Reported measurements

formula	diffusion prefactor D0 (measured) [cm²/s]
Au (polycrystal, for Ni, 1153 to 1213 K)	0.3
Fe (Im-3m, α, bcc, paramagnetic range, for Ni)	1.3
KCl (for Bi, 670 to 950 K)	0.0056
Mo0.2Pd0.8 (chemical interdiffusion, for Mo, 1273 to 1873 K)	0.0016
InAs (F-43m, zinc blende, for Sn, 873 to 1173 K)	1.49e-06
Fe0.34Co0.66 (for Co, 903 to 1153 K)	0.00604
U0.78Zr0.22 (polycrystal, for Zr, 1173 to 1338 K)	3.8e-06
NaF (powder, higher-temperature range, for Na, 823 to 923 K)	16
Fe (polycrystal, for Fe, 1258 to 1578 K)	0.72
ZnS (for Au, 773 to 1073 K)	0.000175
GaAs (doubly charged vacancy term, scales as (n/ni)^2, value at n = ni, for Si)	0.04
Co93Cr7 (polycrystal, for Co, 1373 to 1623 K)	56.3